Laboratory data

compound & method & transition pressure [kbar] \\
\hline
PbSe (298 K) & experiment & 44.1 \\
FeSiO3 (pyroxene, decomposes to Fe2SiO4 spinel + SiO2 rutile-type, approximate, 1173 K) & experiment & 125 \\